Laboratory data

Experiments find that YBa2Cu4O8 (124) has a superconducting temperature of 81 K.
Experiment gives Bi2Sr2Ca0.8Y0.2Cu2O8.341 (ceramic, tetragonal, onset, sintered in air) a superconducting temperature of 90 K.
Experiments find that Nb3Sn (zero-resistance value) has a superconducting temperature of 18.1 K.
Experiments find that Tl2Ba2Ca2Cu3O10 (Tl-2223, nominal formula, oxygen content slightly off-stoichiometric (y unspecified)) has a superconducting temperature of 125 K.
Experiment gives Mo6Se8 (ceramic, Chevrel phase, nominal Mo6.3Se8 sample) a superconducting temperature of 6.3 K.
Experiment gives Nb3Sn0.95As0.05 (Pm-3n, A15) a superconducting temperature of 18.2 K.
Experiment gives Nb0.9844Ta0.0156 a superconducting temperature of 8.76 K.
Experiments find that Bi2Sr2CaCu2O8 (polycrystal, 2212, midpoint, after 3e15 per cm2 of 400 MeV oxygen ions) has a superconducting temperature of 76.4 K.
Experiments find that EuBa2Cu3O7 (ceramic, oxygen content 7-x, x not stated; zero field) has a superconducting temperature of 93.8 K.
Experiment gives YBa2Cu3O7 (film, c-axis film on (100) MgO) a superconducting temperature of 88 K.
Experiments find that La80Ga20 (amorphous, liquid-quenched) has a superconducting temperature of 3.84 K.
Experiments find that NbNi2Al (Heusler) has a superconducting temperature of 2.15 K.